Values from experiment

Task: give the experimental result for Mg2SiO4 (β, 300 K).
Answer: volume thermal expansion coefficient 21 10⁻⁶/K

Task: give the experimental result for KCl (Fm-3m, NaCl type, 303 to 348 K).
Answer: volume thermal expansion coefficient 115 10⁻⁶/K

Q: What volume thermal expansion coefficient has been measured for Mg2SiO4 (Pnma, forsterite, 1200 K)?
A: 40 10⁻⁶/K.

Q: What volume thermal expansion coefficient has been measured for PbTi0.95Fe0.05O3 (cubic, 748 to 1023 K)?
A: 37 10⁻⁶/K.

Q: What volume thermal expansion coefficient has been measured for MgO (1500 K)?
A: 52 10⁻⁶/K.

Task: give the experimental result for Ca2MgSi2O7 (akermanite, 1073 K).
Answer: volume thermal expansion coefficient 33 10⁻⁶/K

Q: What volume thermal expansion coefficient has been measured for BaSO4 (293 K)?
A: 75 10⁻⁶/K.

Q: What volume thermal expansion coefficient has been measured for Co2SiO4 (298 K)?
A: 23 10⁻⁶/K.

Q: What volume thermal expansion coefficient has been measured for Sb (three times linear coefficient)?
A: 27 10⁻⁶/K.

Q: What volume thermal expansion coefficient has been measured for Zn (573 K)?
A: 110 10⁻⁶/K.

Task: give the experimental result for NH4Cl (solid, 78 to 195 K).
Answer: volume thermal expansion coefficient 90 10⁻⁶/K

Task: give the experimental result for Sn.
Answer: volume thermal expansion coefficient 62 10⁻⁶/K